Experimental results

According to lab measurements, Zn (P63/mmc, hcp, 293 K) has a density of 7133 kg/m³.

In the laboratory, BaF2 (cubic m3m) shows a density of 4886 kg/m³.